Values from experiment

By experiment, one obtains for Fe3(PO4)2(H2O)8 (vivianite, Fe2+ at M1; natural, partly oxidised, for Fe, 298 K) a quadrupole splitting of 2.43 mm/s.
By experiment, one obtains for Fe2O3 (R-3c, hematite, magnetic sextet; natural, in claystone, 1.1 m depth, for Fe) a quadrupole splitting of 0.22 mm/s.
Measurements on In2O3 (Sn-doped, 0.025 to 5 at.% Sn, Sn(IV) dopant site, for Sn) yield a quadrupole splitting of 0.6 mm/s.
Measurements on (Y0.85Ca0.15)(SrBa)Cu2.49Fe0.01(BO3)0.50O5.50 (P4/mmm, polycrystal, species D, tetrahedral Cu(1) site, for Fe, 298 K) yield a quadrupole splitting of 1.6 mm/s.
By experiment, one obtains for RbFeF4 (powder, α, magnetically ordered state, from Zeeman lines, for Fe, 80 K) a quadrupole splitting of 1.71 mm/s.
By experiment, one obtains for SnCl2 (for Sn, 77 K) a quadrupole splitting of 0.66 mm/s.
Measurements on Fe2F5(H2O)2 (Fe(II) site, Fe(H2O)2F4, for Fe, 295 K) yield a quadrupole splitting of 2.44 mm/s.
By experiment, one obtains for Eu0.6Gd0.4FeO3 (for Fe, 298 K) a quadrupole splitting of 0.02 mm/s.
Measurements on Gd2FeNbO7 (powder, distorted pyrochlore, inner doublet, one of three Fe sites, for Fe, 298 K) yield a quadrupole splitting of 0.97 mm/s.
By experiment, one obtains for Dy2Fe23B3 (48e2 site, magnetically split, sample listed as amorphous, for Fe, 298 K) a quadrupole splitting of 0.044 mm/s.
By experiment, one obtains for FeZn13 (C2/m, ζ, approximate, for Fe, 298 K) a quadrupole splitting of 0.15 mm/s.
By experiment, one obtains for FeTe1.50 (powder, doublet I of two, for Fe, 298 K) a quadrupole splitting of 0.25 mm/s.
Measurements on Sn3(OH)4(NO3)2 (for Sn) yield a quadrupole splitting of 1.85 mm/s.
Measurements on Fe0.9O (Fe2+ site B, for Fe, 203 K) yield a quadrupole splitting of 1 mm/s.
Measurements on Fe2(SO4)3(H2O)7 (kornelite, octahedral Fe3+ site, for Fe, 298 K) yield a quadrupole splitting of 0.45 mm/s.
Measurements on MnFeF5(H2O)2 (powder, inverse weberite, Fe3+ site, paramagnetic range, for Fe) yield a quadrupole splitting of 0.69 mm/s.
By experiment, one obtains for Fe2O3 (powder, hematite, magnetically ordered sextet; formed by heating ferrihydrite to 673 K, for Fe) a quadrupole splitting of 0.2 mm/s.
Measurements on GaSb (dilute 129I impurity from implanted 129mTe, as-implanted non-substitutional site, for I, 4.2 K) yield a quadrupole splitting of 3.75 mm/s.
By experiment, one obtains for Fe1.6SiO4 (olivine, octahedral Fe2+, for Fe, 290 K) a quadrupole splitting of 2.75 mm/s.
By experiment, one obtains for Na2IrCl5(H2O) (for Ir, 4.2 K) a quadrupole splitting of 0.54 mm/s.
By experiment, one obtains for Fe5(PO3OH)2(PO4)2(H2O)4 (powder, hureaulite, Fe(3) site, for Fe, 295 K) a quadrupole splitting of 2.533 mm/s.
Measurements on Fe7C3 (film, magnetically split sextet; site with 229 kOe, for Fe, 298 K) yield a quadrupole splitting of 0.32 mm/s.
Measurements on Fe2Si4O10(OH)2 (ferripyrophyllite, octahedral Fe3+, M2 site, for Fe, 298 K) yield a quadrupole splitting of 0.22 mm/s.
By experiment, one obtains for Fe1.125Te (Fe1 site, second coordination ring around Fe2, three-site fit, for Fe, 298 K) a quadrupole splitting of 0.22 mm/s.